Measured properties

When Cs4Pr2As4S11 is measured, the monoclinic angle β is 94.202 °.
When Mn3(PO4)2 (β') is measured, the monoclinic angle β is 120.8 °.
Researchers measured TlAsS2 (lorandite) and found that its monoclinic angle β is 104.2 °.
When KTbGeS4 (monoclinic) is measured, the monoclinic angle β is 107.99 °.
When CaAl2Si2O8 (monoclinic (pseudo-orthorhombic)) is measured, the monoclinic angle β is 90 °.
Researchers measured Ca2FeMoO6 (298 K) and found that its monoclinic angle β is 89.92 °.
Researchers measured NaFe(SO4)2(H2O)6 (amarillite) and found that its monoclinic angle β is 95.5 °.
Researchers measured Fe3(PO3OH)4(H2O)4 (P21/n setting) and found that its monoclinic angle β is 90.84 °.
Researchers measured CuPtF6 (monoclinic) and found that its monoclinic angle β is 91.6 °.
When NaAlSi2O6 (jadeite, 300 K) is measured, the monoclinic angle β is 107.6 °.
Researchers measured FeSO4(H2O) (powder, szomolnokite) and found that its monoclinic angle β is 116.17 °.
When CdEr4S7 (Y5S7 type) is measured, the monoclinic angle β is 105.7 °.
When LiNa2B5P2O14 (monoclinic) is measured, the monoclinic angle β is 115.71 °.
When Ca2B14O20(OH)6(H2O)5 (ginorite) is measured, the monoclinic angle β is 101.2 °.
Researchers measured Rb4(UO2)(CO3)3 and found that its monoclinic angle β is 94.42 °.
When Ca5Si6O17(H2O)5 (clinotobermorite MDO1) is measured, the monoclinic angle β is 97.28 °.
Researchers measured H5O2BF4 (173 K) and found that its monoclinic angle β is 95.15 °.
When KF(HF)2.5 (173 K) is measured, the monoclinic angle β is 101.63 °.
When CoSO4(H2O)7 (bieberite) is measured, the monoclinic angle β is 105.3 °.
Researchers measured Na5Ti4AlSi7O26(H2O)3 (vinogradovite) and found that its monoclinic angle β is 101 °.
Researchers measured W20O58 (spark plasma sintered) and found that its monoclinic angle β is 84.8 °.
When Lu2O3 (B-type) is measured, the monoclinic angle β is 100.22 °.
When CaBe(PO4)(OH) (hydroxylherderite) is measured, the monoclinic angle β is 90.02 °.
Researchers measured PtTa2Se7 (123 K) and found that its monoclinic angle β is 109.28 °.